Laboratory data

- Ni (Fm-3m, fcc, for Ni): activation energy of diffusion (lab-measured) 287 kJ/mol
- Fe (Im-3m, α, bcc, paramagnetic range, for Ni): activation energy of diffusion (lab-measured) 234.5 kJ/mol
- KAlSi3O8 (K-feldspar, Pb interdiffusion, Or93, for Pb, along perpendicular to (001), 1023 to 1323 K): activation energy of diffusion (lab-measured) 306.7 kJ/mol
- CaCO3 (R-3c, calcite, in CO2, low-temperature regime, for C, 523 to 823 K): activation energy of diffusion (lab-measured) 71.1 kJ/mol
- Ni (polycrystal, for Cr, 1223 to 1473 K): activation energy of diffusion (lab-measured) 292.1 kJ/mol
- Cu (for D, 720 to 1200 K): activation energy of diffusion (lab-measured) 36.82 kJ/mol
- ZrO2 (for O): activation energy of diffusion (lab-measured) 130 kJ/mol
- Mg (P63/mmc, hcp, bulk self-diffusion, for Mg): activation energy of diffusion (lab-measured) 135 kJ/mol
- SiO2 (amorphous, vitreous silica, neon-20, for Ne, 713 to 1258 K): activation energy of diffusion (lab-measured) 47.6 kJ/mol
- Cd (for Pb, along c, 514 to 571 K): activation energy of diffusion (lab-measured) 68.9 kJ/mol
- Nb (for Zr, 1923 to 2523 K): activation energy of diffusion (lab-measured) 379.4 kJ/mol
- Cu (for Nb, 1080 to 1179 K): activation energy of diffusion (lab-measured) 251.2 kJ/mol